Values from experiment

[experimental] TaC0.848 (Fm-3m, NaCl type): superconducting temperature = 2.04 K
[experimental] Hg0.7Cr0.3Sr2Ca2Cu3O8.15 (polycrystal, 1223, onset, nominal starting composition, high-pressure synthesised): superconducting temperature = 98 K
[experimental] VN: superconducting temperature = 8.5 K
[experimental] (TaNb)171(HfZrTi)86 (film, bcc, sputtered, nominal composition): superconducting temperature = 6.76 K
[experimental] Tl2Ba2CuO6 (Tl-2201, highest reported, nominal oxygen content): superconducting temperature = 90 K
[experimental] YBa2Cu3O7 (multi-layer perovskite, orthorhombic): superconducting temperature = 92 K
[experimental] KFe2As2: superconducting temperature = 3.4 K
[experimental] YBa2Cu3O7 (slightly oxygen deficient): superconducting temperature = 92 K
[experimental] La (β (fcc)): superconducting temperature = 5.91 K
[experimental] NbReSi (TiFeSi type, oI36): superconducting temperature = 5.1 K
[experimental] GdBa2Cu3O7 (orthorhombic YBa2Cu3O7 type, resistive midpoint, oxygen content 7-y): superconducting temperature = 93.8 K
[experimental] Tl2Mo6Se6 (sample B, fibrous crystal bundle; Tc is sample dependent): superconducting temperature = 5.8 K
[experimental] PrTi2Al20 (ambient pressure): superconducting temperature = 0.2 K
[experimental] Y2Fe3Si5 (P4/mnc, polycrystal, Sc2Fe3Si5 type): superconducting temperature = 2.3 K
[experimental] Au0.55Pd0.45Te2 (simple cubic, metastable, splat-cooled): superconducting temperature = 4.5 K
[experimental] SnAl0.5Mo5S6 (Chevrel phase): superconducting temperature = 14.2 K
[experimental] Mo3Si (amorphous, amorphous or highly disordered): superconducting temperature = 7.5 K
[experimental] NbN (δ): superconducting temperature = 16 K
[experimental] W (fixed-point device reference value): superconducting temperature = 0.015 K
[experimental] Mo0.298Re0.288Ru0.361Pd0.010Pt0.043 (P63/mmc, hcp): superconducting temperature = 8.17 K
[experimental] Nb3Sn (diffusion layer, 1200 C): superconducting temperature = 18.1 K
[experimental] Bi2Sr2Ca2Cu3O10 (film, Bi-2223, zero resistance, Pb-doped film on MgO, annealed 2 h at 860 C, some other phases present): superconducting temperature = 104 K
[experimental] Bi4Sr4Ca2Cu4O16 (ceramic, resistive midpoint, zero resistance near 60 K, minor 110 K phase present): superconducting temperature = 81 K
[experimental] Zr (approximate): superconducting temperature = 0.7 K
[experimental] Bi2Sr2CaCu2O8 (Bi2212): superconducting temperature = 86 K
[experimental] V3Si: superconducting temperature = 16.3 K
[experimental] LaRu3OsP12 (filled skutterudite, onset, HPHT-synthesised): superconducting temperature = 7 K
[experimental] Ta (bcc): superconducting temperature = 4.38 K
[experimental] NbB2 (conflicting reports): superconducting temperature = 5.2 K
[experimental] RhBi3 (NiBi3 type): superconducting temperature = 3.2 K
[experimental] Nb0.80Zr0.20: superconducting temperature = 11 K
[experimental] CaLaBaCu2.94Fe0.06O7: superconducting temperature = 64 K